Laboratory data

Measurements on Ir (5p3/2, for Ir) yield a core-level binding energy of 51 eV.
Measurements on Pd (3p3/2, for Pd) yield a core-level binding energy of 532.3 eV.